{"formula": "NiCl2(H2O)6 (at 589 nm, nickelbischofite, greatest principal value)", "source": "lab-measured", "refractive index": 1.6}
{"formula": "MnCl2(H2O)4 (P21/c, at 589 nm, monoclinic, least principal value)", "source": "lab-measured", "refractive index": 1.6}
{"formula": "LiTbF4 (at 325 nm, 300 K)", "source": "lab-measured", "refractive index": 1.5}
{"formula": "Na3Li3Al2F12 (at 589 nm, cryolithionite)", "source": "lab-measured", "refractive index": 1.3}
{"formula": "CdS (P63mc, at 1400 nm, hexagonal (greenockite), in the basal plane)", "source": "lab-measured", "refractive index": 2.3}
{"formula": "Cr2O3 (film, at 564 nm)", "source": "lab-measured", "refractive index": 2.2}
{"formula": "Na2Mg(SO4)2(H2O)5 (P21/c, at 589 nm, konyaite, greatest principal value)", "source": "lab-measured", "refractive index": 1.5}
{"formula": "SiO2 (amorphous, film, thermal oxide grown in dry oxygen)", "source": "lab-measured", "refractive index": 1.5}
{"formula": "Mg6Al2(CO3)(OH)16(H2O)4 (at 589 nm, hydrotalcite-2H, in the basal plane)", "source": "lab-measured", "refractive index": 1.5}
{"formula": "NaCl (at 640 nm, 293 K)", "source": "lab-measured", "refractive index": 1.5}
{"formula": "CdS (at 750 nm, hexagonal, along c)", "source": "lab-measured", "refractive index": 2.4}
{"formula": "Na2S2O6(H2O)2 (single listed value)", "source": "lab-measured", "refractive index": 1.5}
{"formula": "Te (at 489 nm, along c)", "source": "lab-measured", "refractive index": 3.5}
{"formula": "PbCO3 (at 589 nm, cerussite, single value for biaxial crystal)", "source": "lab-measured", "refractive index": 2.1}
{"formula": "CsI (at 300 nm)", "source": "lab-measured", "refractive index": 2}
{"formula": "FeAl2(PO4)2(OH)2(H2O)7 (P-1, at 589 nm, vauxite, greatest principal value)", "source": "lab-measured", "refractive index": 1.6}
{"formula": "GaP (at 206.6 nm)", "source": "lab-measured", "refractive index": 1.3}
{"formula": "SiO2 (at 404.6 nm, quartz, relative to air, in the basal plane, 288 K)", "source": "lab-measured", "refractive index": 1.6}
{"formula": "ZnS (F-43m, zincblende)", "source": "lab-measured", "refractive index": 2.3}
{"formula": "SiO (amorphous, at 248 nm)", "source": "lab-measured", "refractive index": 2}
{"formula": "Ca5(PO4)3F (P63/m, apatite, in the basal plane)", "source": "lab-measured", "refractive index": 1.6}
{"formula": "MgHPO4(H2O)7 (C2/c, at 589 nm, phosphorrösslerite, greatest principal value)", "source": "lab-measured", "refractive index": 1.5}
{"formula": "Fe3(PO4)2(H2O)8 (at 589 nm, vivianite)", "source": "lab-measured", "refractive index": 1.6}
{"formula": "(NH4)2SiF6 (at 589 nm, cryptohalite, cubic)", "source": "lab-measured", "refractive index": 1.4}
{"formula": "MgSiO3 (at 589 nm, least principal value)", "source": "lab-measured", "refractive index": 1.6}
{"formula": "NaCl (at 185 nm)", "source": "lab-measured", "refractive index": 1.9}
{"formula": "MnAl(PO4)(OH)2(H2O) (at 589 nm, eosphorite, least principal value)", "source": "lab-measured", "refractive index": 1.6}
{"formula": "PbMoO4 (at 450 nm, in the basal plane)", "source": "lab-measured", "refractive index": 2.6}
{"formula": "KCu7TeO4(SO4)5Cl (P4/ncc, at 589 nm, nabokoite, along c)", "source": "lab-measured", "refractive index": 1.8}
{"formula": "Mg2SiO4 (at 589 nm, forsterite, synthetic, cobalt-doped, least principal value)", "source": "lab-measured", "refractive index": 1.6}
{"formula": "SiC (at 589 nm, moissanite (hexagonal), along c)", "source": "lab-measured", "refractive index": 2.7}
{"formula": "SiO2 (amorphous, at 157 nm, F-doped, low OH)", "source": "lab-measured", "refractive index": 1.7}